Experimental results

Experiment gives Pb (99.9% pure, 553 K) a linear thermal expansion coefficient of 34.3 10⁻⁶/K.
Experiment gives TiO2 (ceramic, rutile, fully dense, 298 to 1273 K) a linear thermal expansion coefficient of 9 10⁻⁶/K.
Experiments find that CaF2 (Fm-3m, powder, fluorite, 438 K) has a linear thermal expansion coefficient of 20.62 10⁻⁶/K.
Experiment gives VC0.88 (298 K) a linear thermal expansion coefficient of 7.2 10⁻⁶/K.
Experiments find that Ca6Th4(SiO4)6O2 (along a, 573 K) has a linear thermal expansion coefficient of 9.1 10⁻⁶/K.
Experiment gives SiO2 (amorphous, fused silica, mean from set point to 25 C) a linear thermal expansion coefficient of 0.35 10⁻⁶/K.
Experiment gives NaH3(SeO3)2 (monoclinic, along b, 213 K) a linear thermal expansion coefficient of 72 10⁻⁶/K.
Experiments find that SiC (ceramic, typical matrix material value) has a linear thermal expansion coefficient of 4 10⁻⁶/K.
Experiment gives S (rhombic) a linear thermal expansion coefficient of 90 10⁻⁶/K.
Experiment gives Al2O3 (ceramic, 99.5% Al2O3 ceramic, 298 to 973 K) a linear thermal expansion coefficient of 8 10⁻⁶/K.
Experiments find that W (wire, 293 to 373 K) has a linear thermal expansion coefficient of 4.4 10⁻⁶/K.
Experiment gives Be (293 to 373 K) a linear thermal expansion coefficient of 10.6 10⁻⁶/K.
Experiment gives Zr (293 to 473 K) a linear thermal expansion coefficient of 5.4 10⁻⁶/K.
Experiment gives Nd2Se3 (I-43d, Th3P4-defect structure) a linear thermal expansion coefficient of 13.1 10⁻⁶/K.
Experiment gives ZnO (P63mc, wurtzite, along c, 1073 K) a linear thermal expansion coefficient of 4.75 10⁻⁶/K.
Experiments find that Al2O3 (approximate value) has a linear thermal expansion coefficient of 9 10⁻⁶/K.
Experiments find that Nb2N (approximate, 294 to 1272 K) has a linear thermal expansion coefficient of 3.2 10⁻⁶/K.
Experiment gives Ag (99.99 wt% min purity) a linear thermal expansion coefficient of 19.68 10⁻⁶/K.
Experiments find that PuO2 (300 to 773 K) has a linear thermal expansion coefficient of 9 10⁻⁶/K.
Experiment gives Bi (273 to 373 K) a linear thermal expansion coefficient of 13.2 10⁻⁶/K.
Experiment gives Pr0.7Ca0.3MnO3 a linear thermal expansion coefficient of 11.9 10⁻⁶/K.
Experiments find that ZnO (along c, 300 to 673 K) has a linear thermal expansion coefficient of 5 10⁻⁶/K.
Experiment gives Al (polycrystal, 99.8% commercial purity) a linear thermal expansion coefficient of 23.5 10⁻⁶/K.
Experiment gives CuFe2O4 (spinel, 1073 K) a linear thermal expansion coefficient of 11.2 10⁻⁶/K.